Reported measurements

## NaNO3 (at 589 nm, nitratine)
Measured results
birefringence: 0.251

## Al2SiO5 (at 589 nm, kyanite)
Measured results
birefringence: 0.016

## KFe3(SO4)2(OH)6 (at 589 nm, jarosite)
Measured results
birefringence: 0.1

## Ca2SiO4 (at 589 nm, larnite)
Measured results
birefringence: 0.023

## FeOOH (at 589 nm, lepidocrocite)
Measured results
birefringence: 0.57

## K2Si2O5(H2O) (at 589 nm)
Measured results
birefringence: 0.03

## SnS2 (P-3m1, at 690 nm, CdI2 type)
Measured results
birefringence: 0.69

## SiO2 (at 550 nm, α-quartz)
Measured results
birefringence: 0.0092

## Na56Si42Al38O169(H2O)24 (at 589 nm)
Measured results
birefringence: 0.022

## ZrSiO4 (I41/amd, zircon, gem-quality natural mineral)
Measured results
birefringence: 0.059

## AlO(OH) (at 589 nm, diaspore)
Measured results
birefringence: 0.04